Experiment gives Si (light holes, 4 K) a hole mass of 0.16 m_e.

Experiments find that Ge (field along [100], light holes, 1 K) has a hole mass of 0.04368 m_e.

Experiments find that PbS (Fm-3m, rock-salt, L-point valence band maximum, relative to <111>, transverse) has a hole mass of 0.075 m_e.

Experiment gives InSb (F-43m, zincblende, heavy holes) a hole mass of 0.34 m_e.